CaAl2Si4O12(H2O)3.5 (at 589 nm, leonhardite, partially dehydrated natural laumontite, least principal value) | measured | refractive index 1.5
Mn7(AsO4)2(OH)8 (at 589 nm, allactite, single value) | measured | refractive index 1.8
Pt(NH3)3(NO2)2 (middle principal value) | measured | refractive index 1.7
NH4HF2 (Pmna, at 589 nm, least principal value, 293 K) | measured | refractive index 1.4
ZrO2 (at 589 nm, monoclinic, greatest principal value) | measured | refractive index 2.2
Al2BeO4 (Pnma, at 589 nm, chrysoberyl, approximate, natural mineral, least principal value) | measured | refractive index 1.7
Sb (at 600 nm, in the basal plane) | measured | refractive index 1.9
Bi12SiO20 (at 515 nm) | measured | refractive index 2.6
FeTeO3(OH)(H2O) (P21/c, at 589 nm, sonoraite, middle principal value) | measured | refractive index 2
BeO (at 630 nm, in the basal plane, 295.55 K) | measured | refractive index 1.7
Mg3Si4O10(OH)2 (powder, talc, rounded single value) | measured | refractive index 1.6
SiO2 (amorphous, film, thermally grown) | measured | refractive index 1.5
NaH2PO4(H2O)1 (at 535 nm, least principal value) | measured | refractive index 1.5
BaB2O4 (R3c, at 532 nm, β, in the basal plane) | measured | refractive index 1.7
Al2O3 (at 1000 nm, in the basal plane) | measured | refractive index 1.8
Ca2SiO4(H2O) (at 589 nm, second orthorhombic phase ({100} laths), least principal value) | measured | refractive index 1.6
NaBePO4 (at 589 nm, beryllonite, single value for birefringent crystal) | measured | refractive index 1.6
BaAl2(OH)4(CO3)2(H2O)3 (at 589 nm, middle principal value) | measured | refractive index 1.6
Fe2(SO4)3(H2O)10 (P-1, at 589 nm, quenstedtite, least principal value) | measured | refractive index 1.5
ZnSe (at 7000 nm) | measured | refractive index 2.4
Mn (at 4762 nm) | measured | refractive index 6.2
WO3 (at 589 nm, middle principal value) | measured | refractive index 2.4
ZnO (wurtzite, 300 K) | measured | refractive index 2
TiO2 (at 589 nm, rutile, mean index) | measured | refractive index 2.7
CaSO4 (at 589 nm, orthorhombic, greatest principal value, 298 K) | measured | refractive index 1.6
KI (at 2360 nm) | measured | refractive index 1.6
SrF2 (at 589 nm, 9-coordinate polymorph) | measured | refractive index 1.5
ZnSe (at 10000 nm, 298 K) | measured | refractive index 2.4
NaMn2Si3O8(OH) (at 589 nm, serandite, natural, about 12% Ca on Mn site, greatest principal value) | measured | refractive index 1.7
In2O3 (film, antireflection coating) | measured | refractive index 2.1
NaCrSi2O6 (C2/c, at 589 nm, ureyite, middle principal value) | measured | refractive index 1.8
SiO2 (amorphous, at 633 nm, quartz glass) | measured | refractive index 1.5